The band gap is 0 eV for CoNi2S4, 2.57 eV for Pb2P2S6, 2.37 eV for PbGa2GeS6 and 4.07 eV for Li2ZnGeS4.